Laboratory data

By experiment, one obtains for Al (99.5% commercial purity, 298 K) a density of 2.7 g/cm³.
Measurements on Zn2MnSiO4(OH)2 (hodgkinsonite) yield a density of 3.9 g/cm³.
Measurements on Mo (Im-3m, bcc) yield a density of 10 g/cm³.
Measurements on AgCrSnS4 (polycrystal, cubic, X-ray density from lattice parameter) yield a density of 4.8 g/cm³.
Measurements on FePO4 (Cmcm, ε, average of three determinations, metastable high-pressure phase) yield a density of 3.9 g/cm³.
By experiment, one obtains for GaN a density of 6.1 g/cm³.
Measurements on CO2 (solid) yield a density of 1.6 g/cm³.
By experiment, one obtains for MgCO3 (magnesite, natural, 298 K) a density of 3 g/cm³.